In the laboratory, CrN (film, fcc, single layer on steel substrate) shows a nanoindentation hardness of 18 GPa.
According to lab measurements, Cr0.4298Al0.5702N (film, fcc) has a nanoindentation hardness of 25 GPa.
In the laboratory, Al2O3 (amorphous, film, ALD film on TiN/Si) shows a nanoindentation hardness of 11 GPa.
According to lab measurements, MoS2 (film, layer made by duplex sulfurizing treatment) has a nanoindentation hardness of 1.6 GPa.
In the laboratory, Ti2AlC (film, cold-sprayed coating, powder below 20 um) shows a nanoindentation hardness of 12 GPa.
According to lab measurements, Si (polycrystal, at 100 uN load, lapped polysilicon) has a nanoindentation hardness of 12 GPa.
In the laboratory, Ta (film, magnetron sputtered coating on stainless steel) shows a nanoindentation hardness of 8.3 GPa.
In the laboratory, Al (film, 500 nm film on substrate, unaged, indentation depth 331 nm) shows a nanoindentation hardness of 0.95 GPa.
In the laboratory, Si (film, n+-type polysilicon, polished, 20 nm indentation depth, 298 K) shows a nanoindentation hardness of 9 GPa.
In the laboratory, Y2BaCuO5 shows a nanoindentation hardness of 14 GPa.
According to lab measurements, BN (F-43m, cubic) has a nanoindentation hardness of 55 GPa.
According to lab measurements, TiO2 (I41/amd, film, anatase, 500 nm film on Si, filtered arc deposition at zero bias, 2 mN load) has a nanoindentation hardness of 12 GPa.
According to lab measurements, Cr2O3 (film, thermally grown oxide scale on 20-25-Nb steel, polished cross-section, 298 K) has a nanoindentation hardness of 23 GPa.
In the laboratory, CoCrFeNiCuAl2.5 (film, bcc, magnetron sputtered coating) shows a nanoindentation hardness of 9.2 GPa.
According to lab measurements, NbN (film, homogeneous film of the individual layer material) has a nanoindentation hardness of 17 GPa.
In the laboratory, Ti (polycrystal, dynamic hardness, selective laser melted at 200 mm/s, fine-grained with residual stress) shows a nanoindentation hardness of 3.7 GPa.
In the laboratory, Bi2Te3 (film, 200 nm nanocrystalline PLD film, grown at 2.0e-3 Torr He, grain size 20 nm) shows a nanoindentation hardness of 4 GPa.
According to lab measurements, TiN (film, 300 nm pulsed-laser-deposited film on Si(100), substrate influence possible) has a nanoindentation hardness of 15 GPa.
According to lab measurements, Fe2B (tetragonal) has a nanoindentation hardness of 19 GPa.
In the laboratory, VN (film, fcc, sputtered single-layer film, 298 K) shows a nanoindentation hardness of 9.7 GPa.
According to lab measurements, NbN (film, fcc, approximate, sputtered at Ar:N2 10:1 to 10:4, (200) texture) has a nanoindentation hardness of 17 GPa.
In the laboratory, Ca10(PO4)6(OH)2 (P63/m, film, hydroxyapatite, RF-sputtered (002)-textured coating, Ca/P 1.75-1.79, on Ti blasted with 50 um grit, 2 mN load) shows a nanoindentation hardness of 15 GPa.
According to lab measurements, CrN (film, magnetron sputtered, columnar grains about 100 nm) has a nanoindentation hardness of 25 GPa.
According to lab measurements, C (amorphous, film, cathodic arc carbon, pulsed bias, highest value, over 50% sp3) has a nanoindentation hardness of 45 GPa.